Experimental results

| composition | band gap [eV], experimental |
|---|---|
| Zn1.44GeN2.08O0.38 (approximate value) | 2.7 |
| Cs2ZnGe3Te8 (orthorhombic) | 1.1 |